Values from experiment

Experiments find that Mg3(BO3)2 (kotoite, orthorhombic) has a unit cell of a = 5.401 Å, b = 8.423 Å, c = 4.507 Å.

Experiment gives NiP3 (NiP3 type) a unit cell of a = 7.823 Å.

Experiment gives CoB (B27) a unit cell of a = 3.95 Å, b = 5.24 Å, c = 3.04 Å.

Experiments find that K3V(CN)5NO(H2O)2 has a unit cell of a = 15.498 Å, b = 7.145 Å, c = 11.666 Å.

Experiment gives Er3O(OH)5Cl2 (Y3O(OH)5Cl2 type) a unit cell of a = 13.25 Å, b = 3.75 Å, c = 8.28 Å.

Experiment gives Ba(N3)2 (monoclinic) a unit cell of a = 9.63 Å, b = 4.41 Å, c = 5.43 Å.

Experiment gives K2O2 (orthorhombic) a unit cell of a = 6.735 Å, b = 7 Å, c = 6.47 Å.

Experiments find that La (Im-3m, bcc, high-temperature allotrope) has a unit cell of a = 4.26 Å.

Experiments find that Cu2Te (synthetic, hexagonal cell) has a unit cell of a = 4.24 Å, c = 7.27 Å.

Experiment gives MoO2 (monoclinic) a unit cell of a = 5.6 Å, b = 4.86 Å, c = 5.63 Å.

Experiment gives Cu2S (P63/mmc, β, hexagonal, high-temperature phase, 376.5-708 K) a unit cell of a = 3.961 Å, c = 6.722 Å.

Experiments find that VSe2 (P-3m1, 1T) has a unit cell of a = 3.35 Å, c = 6.1 Å.

Experiment gives Cu2GeS3 (cubic (disordered), high-temperature phase, stable above 940 K) a unit cell of a = 5.317 Å.

Experiments find that CdGeO3 (orthorhombic perovskite) has a unit cell of a = 5.209 Å, b = 5.253 Å, c = 7.434 Å.

Experiment gives Fe3N (P6322, ε) a unit cell of a = 4.7 Å, c = 4.38 Å.

Experiments find that SrFe0.5Ti0.5O3 (R3m, powder, rhombohedral perovskite, annealed in air, hexagonal axes, 298 K) has a unit cell of a = 5.494 Å, c = 6.76 Å.

Experiment gives NbS2Cl2 (NbS2Cl2 type, monoclinic, F2/m setting, Z = 8) a unit cell of b = 11.113 Å.

Experiments find that Co2P (PbCl2 type, Pbnm setting) has a unit cell of a = 6.608 Å, b = 5.644 Å, c = 3.512 Å.

Experiments find that YbB6 (cubic, CsCl type) has a unit cell of a = 4.147 Å.

Experiments find that ThS (Fm-3m, NaCl type) has a unit cell of a = 5.683 Å.

Experiments find that Na2HAsO4(H2O)7 (P21/n setting with c > a) has a unit cell of a = 9.401 Å, b = 11.025 Å, c = 10.674 Å.

Experiment gives CrP (powder, MnP type, 81 K) a unit cell of a = 5.348 Å, b = 3.109 Å, c = 5.997 Å.

Experiments find that Rb (Im-3m, bcc, A2, 273 K) has a unit cell of a = 5.7 Å.

Experiments find that BaCdAlF7 (BaMnGaF7 type) has a unit cell of a = 13.883 Å, b = 5.266 Å, c = 14.777 Å.

Experiments find that UO2TeO3 (schmitterite) has a unit cell of a = 7.86 Å, b = 10.089 Å, c = 5.363 Å.

Experiments find that LaNiO3 (film, perovskite, approximate, pseudocubic perovskite subcell) has a unit cell of a = 3.84 Å.

Experiments find that BaV2(P2O7)2 (β) has a unit cell of a = 6.269 Å, b = 7.864 Å, c = 6.159 Å.

Experiment gives NH4H2PO4 (from 2d of (200)) a unit cell of a = 7.5 Å.

Experiments find that Al2O3 (γ (cubic, defect spinel)) has a unit cell of a = 7.88 Å.

Experiment gives (Ba0.7Sr0.3)0.995Nd0.005Ti0.9975Mn0.0025O3 (P4mm, ceramic, tetragonal perovskite) a unit cell of a = 3.973 Å, c = 3.977 Å.

Experiment gives CuFeS2 (I-42d, chalcopyrite, 298 K) a unit cell of a = 5.29 Å.

Experiment gives Ca10(PO4)6Cl2 (monoclinic chlorapatite, P21/a setting) a unit cell of a = 19.21 Å, b = 6.785 Å, c = 9.605 Å.